| composition | formation enthalpy [kJ/mol], measured |
|---|---|
| KAl3Si3O10(OH)2 (muscovite, 298.15 K) | -5984.4 |
| CsPF6 (298 K) | -2379 |